## GaP (indirect, Γ to X, 300 K)
Experimental results
band gap: 2.26 eV

## LiTaO3 (indirect, 298 K)
Experimental results
band gap: 4.1 eV

## CdIn2S4 (Fd-3m, spinel, indirect, 298 K)
Experimental results
band gap: 2.2 eV

## ZnGeP2 (I-42d, chalcopyrite, 298 K)
Experimental results
band gap: 2.2 eV